{"formula": "HoFe2H2 (powder, Fe site with 4 H nearest neighbours, for Fe)", "source": "lab-measured", "hyperfine field [kOe]": 160}